Measured properties

Q: What static permittivity has been measured for Sr1.6Ca0.4TiO4 (ceramic, at microwave frequency)?
A: 39.

Q: What static permittivity has been measured for AlN (ceramic, at MHz frequencies, 298 K)?
A: 8.8.

Task: give the experimental result for K0.45Na0.55NbO3 (ceramic, poled ceramic, eps11, clamped (constant strain), 298 K).
Answer: static permittivity 205

Q: What static permittivity has been measured for AgBr (Fm-3m, rock salt)?
A: 12.2.

Q: What static permittivity has been measured for Ti2O3 (in the basal plane)?
A: 45.8.

Q: What static permittivity has been measured for BaTiO3 (ceramic, BaTiO3-based transducer ceramic, poled)?
A: 1700.

Q: What static permittivity has been measured for MnMoO4 (ceramic, microwave frequency)?
A: 8.5.

Q: What static permittivity has been measured for Nd2MgTiO6 (ceramic, at 10 GHz)?
A: 23.

Q: What static permittivity has been measured for LiIO3 (along c)?
A: 6.

Q: What static permittivity has been measured for ZnO (zincite, unclamped, along c)?
A: 11.26.

Q: What static permittivity has been measured for KIO3 (at 2 MHz)?
A: 16.9.

Q: What static permittivity has been measured for PbTiO3 (amorphous, film, sputtered on glass at 200 °C, 298 K)?
A: 120.

Q: What static permittivity has been measured for S (along b)?
A: 3.9.

Task: give the experimental result for TiO2 (film, evaporated film).
Answer: static permittivity 100

Task: give the experimental result for CaSO4 (anhydrite, at 1 MHz).
Answer: static permittivity 6.5

Q: What static permittivity has been measured for KH2PO4 (paraelectric, point group -42m, clamped (constant strain), in the basal plane)?
A: 44.